Reported measurements

Measurements on ErMn2Si2 (Mn sublattice; ferromagnetic at low temperature) yield a Néel temperature of 508 K.
By experiment, one obtains for MnTiO3 a Néel temperature of 62.5 K.
By experiment, one obtains for Mn3GaN a Néel temperature of 288 K.
Measurements on CePt3Si (P4mm, CePt3B type, presumably antiferromagnetic order) yield a Néel temperature of 2.2 K.
By experiment, one obtains for FeNbO4 (monoclinic) a Néel temperature of 36.81 K.
Measurements on EuVO3 (distorted perovskite, V sublattice) yield a Néel temperature of 120 K.
Measurements on TbCu0.4Ge2 (Cmcm, CeNiSi2 type) yield a Néel temperature of 39 K.
Measurements on EuC6 (stage 1 graphite intercalation compound, αβ stacking, zero field) yield a Néel temperature of 40 K.
Measurements on GdIn3 (in 6.5 kOe field) yield a Néel temperature of 45.5 K.
By experiment, one obtains for HoMnO3 (P63cm, hexagonal, Mn spin ordering) a Néel temperature of 76 K.
Measurements on GdCo2Ge2 yield a Néel temperature of 40 K.
By experiment, one obtains for TbFe6Ge6 a Néel temperature of 480 K.
Measurements on Fe2O3 (R-3c, α, Cr2O3 type, approximate) yield a Néel temperature of 950 K.
Measurements on CuCl2 (monoclinic) yield a Néel temperature of 23.9 K.
By experiment, one obtains for Fe2Si2O6 (orthoferrosilite, orthorhombic pyroxene) a Néel temperature of 40 K.
By experiment, one obtains for YbCo2Si2 a Néel temperature of 1.7 K.